As measured, Sb (R-3m, α-As type, 298 K) is found to have a heat capacity of 25.23 J/(mol K).

As measured, SiO2 (c II, crystalline form stable below 848 K, 298.15 K) is found to have a heat capacity of 44.602 J/(mol K).

C (Fd-3m, diamond) was studied experimentally, and its heat capacity equals 6.081 J/(mol K).

As measured, LiNbO3 (trigonal, 298 K) is found to have a heat capacity of 88.5 J/(mol K).

Al2O3 (alumina) was studied experimentally, and its heat capacity equals 78 J/(mol K).

As measured, Rh (fcc) is found to have a heat capacity of 24.98 J/(mol K).

AlBr3 (298.15 K) was studied experimentally, and its heat capacity equals 101.7 J/(mol K).

As measured, Cu (approximate value) is found to have a heat capacity of 24.8 J/(mol K).